Values from experiment

compound, source, Young's modulus [GPa]
"BN (ceramic, along a, 296 K)", measured, 86
"Si3N4 (amorphous, film, LPCVD film, Poisson's ratio 0.25 assumed)", measured, 290
"Al (fcc, 99.996% purity)", measured, 71
"Pd81Si19 (amorphous, annealed below glass transition, 298 K)", measured, 80
"Cu50Zr50 (amorphous, bulk metallic glass, compression test)", measured, 92
"Al (approximate value, 298 K)", measured, 69
"BeO (ceramic, sintered, about 5% porosity)", measured, 310
"Ge (Fd-3m, diamond, along [001])", measured, 103